Values from experiment

Experiment gives Si (donor, after rapid quenching, possibly a Mn complex, for Mn) a defect level below the conduction band of 0.39 eV. Experiments find that InP (semi-insulating, n-type conduction, probably Cr3+/Cr2+ acceptor, for Cr) has a defect level below the conduction band of 0.39 eV. Experiments find that C (Fd-3m, film, diamond, donor, activation energy, P-doped 7-8e18 cm-3, for P) has a defect level below the conduction band of 0.59 eV. Experiment gives Si (donor, for Sb) a defect level below the conduction band of 0.039 eV. Experiment gives C (Fd-3m, film, diamond, donor, 7-8e18 cm-3 P, for P) a defect level below the conduction band of 0.59 eV. Experiment gives Si (electron trap, activation energy, for Pd) a defect level below the conduction band of 0.22 eV. Experiment gives RbBr (thermal ionization energy of F' centre, from thermal lifetime, for F' centre (anion vacancy with two electrons)) a defect level below the conduction band of 0.14 eV. Experiments find that SiC (6H, shallow donor, on-center N, approximate, for N) has a defect level below the conduction band of 0.1 eV. Experiment gives Si (donor, for Li, 300 K) a defect level below the conduction band of 0.033 eV. Experiments find that Si (for V) has a defect level below the conduction band of 0.41 eV. Experiments find that Si (donor, CH2BC configuration, after low-temperature proton implantation, for CH complex) has a defect level below the conduction band of 0.22 eV. Experiments find that SiC (4H, acceptor, electron trap, one of two levels, for Ti) has a defect level below the conduction band of 0.11 eV. Experiments find that SiO2 (amorphous, film, electron trapped at neutral vacancy, approximate, without lattice relaxation, for O vacancy) has a defect level below the conduction band of 1 eV. Experiments find that InP (Fe2+ (5E) ground state, optical threshold, approximate, for Fe, 4.2 K) has a defect level below the conduction band of 0.65 eV. Experiments find that Si (electron trap, for (Fe_i)2V2 complex (two interstitial Fe, divacancy)) has a defect level below the conduction band of 0.22 eV. Experiment gives C (diamond, donor, isolated N, approximate, for N) a defect level below the conduction band of 1.7 eV. Experiments find that Si (double acceptor, 0/- transition, Si site, for Zn) has a defect level below the conduction band of 0.77 eV. Experiment gives GaP (donor, for Li) a defect level below the conduction band of 0.061 eV. Experiment gives Si (donor, singly ionized pair (+/2+), for Se pair) a defect level below the conduction band of 0.39 eV. Experiment gives C (film, diamond, donor, substitutional N, approximate, CVD film, for N) a defect level below the conduction band of 1.5 eV. Experiment gives Ge (donor, for P) a defect level below the conduction band of 0.01 eV. Experiments find that Si (acceptor, for trivacancy) has a defect level below the conduction band of 0.075 eV. Experiments find that Si (acceptor, substitutional, for Ni) has a defect level below the conduction band of 0.41 eV. Experiments find that Ge (double acceptor, A2- state, for Fe) has a defect level below the conduction band of 0.3 eV.